Si (acceptor, substitutional, for Au) | experimental | defect level below the conduction band 0.55 eV
Si (acceptor, (-/0) transition, bistable defect, for C interstitial-C substitutional pair) | experimental | defect level below the conduction band 0.16 eV
Si (acceptor, irradiated bulk Si, for divacancy) | experimental | defect level below the conduction band 0.42 eV
Si (acceptor, gold level Au(2), for Au) | experimental | defect level below the conduction band 0.54 eV
GaN (located along dislocations, for Ga interstitial complex) | experimental | defect level below the conduction band 0.91 eV
CdS (donor, Cl on S site, approximate, for Cl) | experimental | defect level below the conduction band 0.03 eV
CdTe (deep donor, Cd site, for Sn) | experimental | defect level below the conduction band 0.85 eV
PbS (donor, interstitial, for Cu) | experimental | defect level below the conduction band 0.02 eV
Si (donor (0/+), for Mn-B pair) | experimental | defect level below the conduction band 0.55 eV
Si (irradiated bulk Si, for B interstitial) | experimental | defect level below the conduction band 0.13 eV
SiC (4H, Z1/2 centre, n-type 50 um epilayer, for C vacancy) | experimental | defect level below the conduction band 0.67 eV
C (diamond, donor, for N) | experimental | defect level below the conduction band 1.7 eV
SnO2 (P42/mnm, rutile, donor, for O vacancy) | experimental | defect level below the conduction band 0.14 eV
GaAs (shallow donor, activation energy, for Se) | experimental | defect level below the conduction band 0.005 eV
C (Fd-3m, diamond, NV- ground state, NV-/NV0 photoionisation, for nitrogen-vacancy centre) | experimental | defect level below the conduction band 2.6 eV